Reported measurements

In the laboratory, Y(Co0.87Al0.13)2 (for Co) shows an effective paramagnetic moment of 2.5 μB.
According to lab measurements, CoCl2(H2O)6 (from molar susceptibility, diamagnetic correction neglected, for Co) has an effective paramagnetic moment of 4.87 μB.
According to lab measurements, V(H2O)6SO4 (for V, 300 K) has an effective paramagnetic moment of 3.74 μB.
In the laboratory, NpO2 (apparent moment at room temperature, for Np, 298 K) shows an effective paramagnetic moment of 3 μB.
According to lab measurements, Fe1.67Ge (P63/mmc, β, B8_2 (Ni2In type), for Fe) has an effective paramagnetic moment of 3.14 μB.
In the laboratory, MnSO4 (for Mn, 77 to 660 K) shows an effective paramagnetic moment of 5.88 μB.
In the laboratory, TbRhSn (Fe2P type, for Tb) shows an effective paramagnetic moment of 9.9 μB.
In the laboratory, Tb (for Tb) shows an effective paramagnetic moment of 9.62 μB.
According to lab measurements, Bi1.711Fe1.121Nb1.101O7 (Fd-3m, pyrochlore, Curie-Weiss behaviour above 150 K, for Fe) has an effective paramagnetic moment of 4.91 μB.
In the laboratory, EuFe4As12 (Im-3, filled skutterudite, non-linear inverse susceptibility, for Eu) shows an effective paramagnetic moment of 6.93 μB.
In the laboratory, Cs3Cr2I9 (for Cr) shows an effective paramagnetic moment of 3.88 μB.
In the laboratory, K10H2MnNb12O38(H2O)21 (for Mn, 300 K) shows an effective paramagnetic moment of 3.86 μB.
According to lab measurements, CsOsF6 (moment at 298 K, for Os, 298 K) has an effective paramagnetic moment of 3.23 μB.
In the laboratory, Cs2NaPuCl6 (below 21 K, for Pu) shows an effective paramagnetic moment of 0.97 μB.
In the laboratory, Sr2IrO4 (for Ir) shows an effective paramagnetic moment of 0.5 μB.
In the laboratory, Gd2(SO4)3(H2O)8 (for Gd, 300 K) shows an effective paramagnetic moment of 7.91 μB.